{"formula": "Al2O3 (ceramic, 99.9% pure, RMS at 60 Hz)", "source": "experimental", "breakdown field [MV/cm]": 0.091}